Measured properties

YAlO3 by measurement -> melting point 1940 °C
Sm(BrO3)3(H2O)9 by measurement -> melting point 74.5 °C
SbI3 (AsI3 type) by measurement -> melting point 170 °C
Si4H10 by measurement -> melting point -84 °C
CsBrO3 by measurement -> melting point 420 °C
SnCl2 by measurement -> melting point 247 °C
Na4P2O7 by measurement -> melting point 988 °C
Na (cubic) by measurement -> melting point 97.5 °C
Nd2Ge2O7 (incongruent) by measurement -> melting point 1820 °C
Cu (Fm-3m, polycrystal, fcc, tough-pitch copper, 99.95% Cu) by measurement -> melting point 1084.5 °C
KInSn2S6 (trigonal, congruent, approximate) by measurement -> melting point 743 °C
PrCl3(H2O)7 by measurement -> melting point 109 °C
KNO3(KOH)2 by measurement -> melting point 230 °C
K3SmCl6 by measurement -> melting point 745 °C
AlAs by measurement -> melting point 1760 °C
Ge by measurement -> melting point 947 °C
Al2O3 (hexagonal) by measurement -> melting point 2040 °C
UO2(NO3)2(H2O)2 by measurement -> melting point 179 °C
Y2O3 (Sc2O3 type) by measurement -> melting point 2420 °C
Xe (solid, triple point) by measurement -> melting point -111.9 °C
Mn3Pr2(NO3)12(H2O)24 (R-3, incongruent, transition to lower hydrate) by measurement -> melting point 81 °C
PbBi4Te7 (reported as congruent) by measurement -> melting point 585 °C
HSiI3 by measurement -> melting point 8 °C
La2S3 (I-43d, Th3P4 type) by measurement -> melting point 1915 °C